{"formula": "ZrB2", "source": "lab-measured", "linear thermal expansion coefficient [10⁻⁶/K]": 5.7}
{"formula": "Mn (linear term at 0 C of quadratic fit to measured length, 273 K)", "source": "lab-measured", "linear thermal expansion coefficient [10⁻⁶/K]": 22}